{"formula": "W (average value)", "source": "experimental", "Debye temperature [K]": 315}
{"formula": "Ba8Al16Ge30 (Czochralski-grown, diffraction)", "source": "experimental", "Debye temperature [K]": 291}
{"formula": "PbSe (Fm-3m, cubic NaCl, 3-D Debye fit to heat capacity, 50 K to room temperature, calorimetric)", "source": "experimental", "Debye temperature [K]": 150}
{"formula": "K", "source": "experimental", "Debye temperature [K]": 95}
{"formula": "Fe (α)", "source": "experimental", "Debye temperature [K]": 464}
{"formula": "Al (low temperature limit)", "source": "experimental", "Debye temperature [K]": 428}
{"formula": "Rb (from data between one third of the Debye temperature and the Debye temperature, resistivity)", "source": "experimental", "Debye temperature [K]": 55}
{"formula": "Mg (hexagonal)", "source": "experimental", "Debye temperature [K]": 330}
{"formula": "C (diamond)", "source": "experimental", "Debye temperature [K]": 1860}
{"formula": "Mg", "source": "experimental", "Debye temperature [K]": 406}
{"formula": "Ca (Fm-3m, fcc, calorimetric)", "source": "experimental", "Debye temperature [K]": 210}
{"formula": "C8Cs (from low-temperature T^3 term, calorimetric)", "source": "experimental", "Debye temperature [K]": 342.1}
{"formula": "Bi (fit where Cv is about half the Dulong-Petit value, calorimetric)", "source": "experimental", "Debye temperature [K]": 120}
{"formula": "CePt4Ge12 (filled skutterudite, calorimetric)", "source": "experimental", "Debye temperature [K]": 206}
{"formula": "Pt (fit where Cv is about half the Dulong-Petit value, calorimetric)", "source": "experimental", "Debye temperature [K]": 230}
{"formula": "LiNbO3 (R3c, niobium-rich crystal, elastic)", "source": "experimental", "Debye temperature [K]": 571}